Laboratory data

Task: give the experimental result for SiO2 (amorphous, silica glass, molecular diffusion, for H2O).
Answer: diffusion prefactor D0 0.00017 cm²/s

Q: What diffusion prefactor D0 has been measured for Zr (polycrystal, β, 96.6% pure, for C, 1373 to 1873 K)?
A: 0.036 cm²/s.

Q: What diffusion prefactor D0 has been measured for Ni0.737Sb0.263 (Fm-3m, β, DO3 (Fe3Si type), for Ni, 873 to 1273 K)?
A: 0.00063 cm²/s.

Task: give the experimental result for Ca0.95Na0.05Al1.95Si2.05O8 (plagioclase, for Mg, along b).
Answer: diffusion prefactor D0 0.00071 cm²/s

Q: What diffusion prefactor D0 has been measured for Ge (Sb concentration 1e18 cm-3, for Sb)?
A: 0.35 cm²/s.

Q: What diffusion prefactor D0 has been measured for Fe (Fm-3m, γ, for Cu, 1198 to 1323 K)?
A: 0.19 cm²/s.

Q: What diffusion prefactor D0 has been measured for Al (fcc, for Al)?
A: 1.3 cm²/s.

Task: give the experimental result for Nb (for Mo).
Answer: diffusion prefactor D0 920 cm²/s

Q: What diffusion prefactor D0 has been measured for Si (for He, 1300 to 1600 K)?
A: 0.11 cm²/s.

Task: give the experimental result for Cu (for Au).
Answer: diffusion prefactor D0 0.69 cm²/s

Task: give the experimental result for GaAs (for Mn).
Answer: diffusion prefactor D0 0.008 cm²/s

Q: What diffusion prefactor D0 has been measured for Ti (Im-3m, β, below about 1200 C, for Ti)?
A: 0.0002 cm²/s.

Task: give the experimental result for Fe0.942Ni0.058 (for Ni, 1425 to 1673 K).
Answer: diffusion prefactor D0 2.1 cm²/s

Q: What diffusion prefactor D0 has been measured for Nb (for H, 120 to 300 K)?
A: 9e-05 cm²/s.

Task: give the experimental result for NaAlSiO4 (nepheline, for Na).
Answer: diffusion prefactor D0 0.012 cm²/s

Task: give the experimental result for Au (dilute Sn, for Sn, 962 to 1276 K).
Answer: diffusion prefactor D0 0.04 cm²/s

Q: What diffusion prefactor D0 has been measured for Ce (polycrystal, γ, for Fe)?
A: 0.017 cm²/s.

Q: What diffusion prefactor D0 has been measured for Ti3Ga (interdiffusion, for Ga)?
A: 7.4e-05 cm²/s.

Task: give the experimental result for KCl (sulfate ion as diffusant, for SO4, 843 to 1013 K).
Answer: diffusion prefactor D0 0.19 cm²/s

Task: give the experimental result for PbS (Pb excess 1e18 per cm3, for S, 773 to 1023 K).
Answer: diffusion prefactor D0 6.8e-05 cm²/s

Task: give the experimental result for Pb (various Tl concentrations, for Tl, 543 to 588 K).
Answer: diffusion prefactor D0 1 cm²/s

Q: What diffusion prefactor D0 has been measured for Fe0.45Mn0.55 (γ, chemical interdiffusion coefficient, for Mn, 1283 to 1523 K)?
A: 2 cm²/s.

Q: What diffusion prefactor D0 has been measured for Si (for Co)?
A: 0.0009 cm²/s.

Q: What diffusion prefactor D0 has been measured for Pb (2 at% Sn, for Sn, 518 to 558 K)?
A: 4 cm²/s.